Reported measurements

By experiment, one obtains for BiTeBr (experimental density) a density of 6.7 g/cm³.
Measurements on CaB6 yield a density of 2.5 g/cm³.